{"formula": "PbSe (Fm-3m, cubic)", "source": "measured", "temperature slope of the gap [meV/K]": 0.51}
{"formula": "CdS (P63mc, wurtzite, approximate)", "source": "measured", "temperature slope of the gap [meV/K]": -0.5}
{"formula": "CdTe (F-43m, zincblende)", "source": "measured", "temperature slope of the gap [meV/K]": -0.23}
{"formula": "Hg0.67Cd0.33Te (optical absorption, 4.2 to 300 K)", "source": "measured", "temperature slope of the gap [meV/K]": 0.17}
{"formula": "InSb (F-43m, zincblende, direct gap)", "source": "measured", "temperature slope of the gap [meV/K]": -0.29}
{"formula": "AgSbS2 (below 653 K)", "source": "measured", "temperature slope of the gap [meV/K]": -2}
{"formula": "NaNO2 (optical gap, ferroelectric and paraelectric regions)", "source": "measured", "temperature slope of the gap [meV/K]": -0.73}
{"formula": "PbTe (halite)", "source": "measured", "temperature slope of the gap [meV/K]": 0.4}
{"formula": "GaSb (at Gamma)", "source": "measured", "temperature slope of the gap [meV/K]": -0.41}
{"formula": "ZnSe (zincblende)", "source": "measured", "temperature slope of the gap [meV/K]": -0.4}
{"formula": "GeS (direct, E parallel to a, along a)", "source": "measured", "temperature slope of the gap [meV/K]": -0.81}
{"formula": "LiNbO3 (one of two values reported, absorption edge shift)", "source": "measured", "temperature slope of the gap [meV/K]": -0.65}